The forbidden gap is 2.81 eV in Ti0.95Zr0.05O2, against 1.38 eV in copper cobaltite.